Reported measurements

By experiment, one obtains for LiNbO3 a piezoelectric coefficient d22 of 21 pC/N. By experiment, one obtains for Li2SO4(H2O) (Y-cut, thickness mode, magnitude) a piezoelectric coefficient d22 of 16 pC/N. By experiment, one obtains for LiTaO3 (trigonal (3m)) a piezoelectric coefficient d22 of 7 pC/N. By experiment, one obtains for BiB3O6 (converse effect, axis 2 along monoclinic unique axis) a piezoelectric coefficient d22 of -35.8 pC/N. By experiment, one obtains for NaH3(SeO3)2 (x perpendicular to b' and c', y = b', 193 K) a piezoelectric coefficient d22 of 55 pC/N.